Measured properties

## PrCo2Si2 (for Pr)
Measured results
ordered moment: 3.19 μB

## CePd2Si2 (for Ce)
Measured results
ordered moment: 0.66 μB

## TbMn6Sn6 (for Mn, 298 K)
Measured results
ordered moment: 1.99 μB

## Y3Fe5O12 (garnet, octahedral (a) site, for Fe)
Measured results
ordered moment: 3.75 μB